Values from experiment

When GaN (with InN, along [0001]) is measured, the size of the valence band offset is 0.7 eV. Researchers measured LaAlO3 (film, LaAlO3 film grown by molecular beam epitaxy on SrTiO3, with SrTiO3, SrTiO3's edge is higher) and found that its size of the valence band offset is 0.35 eV. Researchers measured ZnSe (average of several experiments, no intralayer, with Ge) and found that its size of the valence band offset is 1.47 eV. Researchers measured CdS (amorphous Si on cleaved CdS, staggered gaps, with Si) and found that its size of the valence band offset is 1.55 eV. When HfO2 (film, MOCVD oxide, before GeO2 interlayer growth by annealing, with Ge, Ge's edge is higher) is measured, the size of the valence band offset is 3 eV. When Al2O3 (ALD Al2O3, with GaN, GaN's edge is higher) is measured, the size of the valence band offset is 1.2 eV. When Zn0.94Ge0.94Ga0.12N2 (film, with GaN, Zn0.94Ge0.94Ga0.12N2's edge is higher) is measured, the size of the valence band offset is 1.29 eV. Researchers measured C (graphene, oxidized Hf film on graphene/4H-SiC(0001), before 650 C anneal, with HfO2, C's edge is higher) and found that its size of the valence band offset is 1.37 eV. Researchers measured ZnSe (Se-rich interface, with BeTe) and found that its size of the valence band offset is 0.46 eV. When Al2O3 (film, MBE film, with Al0.3Ga0.7N, Al0.3Ga0.7N's edge is higher) is measured, the size of the valence band offset is 0.8 eV. Researchers measured LaAlO3 (with SrTiO3, LaAlO3's edge is higher) and found that its size of the valence band offset is 0.15 eV. Researchers measured GaAs ((100) face, GaAs c(4x4) starting surface, Ge grown in As4, with Ge) and found that its size of the valence band offset is 0.48 eV. Researchers measured HfO2 (film, ALD oxide, InGaAs strained on GaAs, with In0.15Ga0.85As, In0.15Ga0.85As's edge is higher) and found that its size of the valence band offset is 2.67 eV. When Si (approximate, thermally grown amorphous oxide, with SiO2, Si's edge is higher) is measured, the size of the valence band offset is 4.5 eV. Researchers measured SnTe (film, p-Si substrate, thin Te layer at interface, with Si, SnTe's edge is higher, 80 to 180 K) and found that its size of the valence band offset is 0.1 eV. Researchers measured Si (strained alloy on Si substrate, with Si0.7Ge0.3) and found that its size of the valence band offset is 0.22 eV.